Laboratory data

As measured, Ge (cubic, 298 K) is found to have an elastic constant C44 of 67 GPa. MoS2 (P63/mmc, 2H) was studied experimentally, and its elastic constant C44 equals 15 GPa. MgO (Fm-3m, periclase) was studied experimentally, and its elastic constant C44 equals 156 GPa. As measured, Mo (bcc) is found to have an elastic constant C44 of 110 GPa. CeB6 (Pm-3m, CsCl-type) was studied experimentally, and its elastic constant C44 equals 79 GPa. RbI (300 K) was studied experimentally, and its elastic constant C44 equals 2.8 GPa. Mg0.84Fe0.16SiO3 (orthorhombic) was studied experimentally, and its elastic constant C44 equals 83 GPa. C (Fd-3m, diamond) was studied experimentally, and its elastic constant C44 equals 550 GPa.